formula & method & thermal conductivity [W/(m K)] \\
\hline
AlN (ceramic, 99.7% dense, no additives, sintered 5 GPa 1800 C 50 min) & experiment & 108 \\